Values from experiment

Researchers measured Mg2Ca (P63/mmc, C14 Laves) and found that its formation enthalpy is -42 kJ/mol.
Researchers measured MnCl2 and found that its formation enthalpy is -478 kJ/mol.
When Na2HPO4 (298 K) is measured, the formation enthalpy is -1749 kJ/mol.
Researchers measured FeTiO3 (ilmenite, 298 K) and found that its formation enthalpy is -1231.3 kJ/mol.
Researchers measured MgSiO3 (perovskite, 298 K) and found that its formation enthalpy is -1450 kJ/mol.
When FeClO (orthorhombic) is measured, the formation enthalpy is -410 kJ/mol.
When Al2O3 (α, 298 K) is measured, the formation enthalpy is -1669.8 kJ/mol.
When NaHF2 (298 K) is measured, the formation enthalpy is -906 kJ/mol.
Researchers measured NiS (α, 298 K) and found that its formation enthalpy is -94.14 kJ/mol.
Researchers measured Al0.75Fe0.25 (θ, 298 K) and found that its formation enthalpy is -27.9 kJ/mol.
Researchers measured Al3Ti (298 K) and found that its formation enthalpy is -146.44 kJ/mol.
Researchers measured MgFe2O4 (magnesioferrite, inverse spinel, 298 K) and found that its formation enthalpy is -1427 kJ/mol.
Researchers measured NH3OHCl (P21/c, 298 K) and found that its formation enthalpy is -310 kJ/mol.
Researchers measured NaO2 (298 K) and found that its formation enthalpy is -259.8 kJ/mol.
When GdCl3 (298 K) is measured, the formation enthalpy is -1005.3 kJ/mol.
When MgFe2O4 (298 K) is measured, the formation enthalpy is -1438 kJ/mol.
Researchers measured BeBr2(H2S)2 (298.15 K) and found that its formation enthalpy is -469.03 kJ/mol.
When ZrN (fcc, 298 K) is measured, the formation enthalpy is -344.2 kJ/mol.
When PbO2 is measured, the formation enthalpy is -271 kJ/mol.
When HfF4 is measured, the formation enthalpy is -1931 kJ/mol.
When C (Fd-3m, diamond, 298 K) is measured, the formation enthalpy is 1.9 kJ/mol.
Researchers measured Ti2O3 (298 K) and found that its formation enthalpy is -1500 kJ/mol.
When CoCl2 (298 K) is measured, the formation enthalpy is -312.5 kJ/mol.
Researchers measured UO2BrOH(H2O)2 (298.15 K) and found that its formation enthalpy is -1958.2 kJ/mol.
When CuBiSe2 (298 K) is measured, the formation enthalpy is -105.9 kJ/mol.
Researchers measured RuSi and found that its formation enthalpy is -84.098 kJ/mol.
Researchers measured RbBH4 (298 K) and found that its formation enthalpy is -246 kJ/mol.
Researchers measured K2O (298 K) and found that its formation enthalpy is -361 kJ/mol.
Researchers measured Fe3O4 and found that its formation enthalpy is -1114 kJ/mol.
When HgCl2 (298 K) is measured, the formation enthalpy is -224 kJ/mol.
When Nb2O5 (298 K) is measured, the formation enthalpy is -1900 kJ/mol.
When Fe7S8 (sulfur-rich pyrrhotite, 298 K) is measured, the formation enthalpy is -736.4 kJ/mol.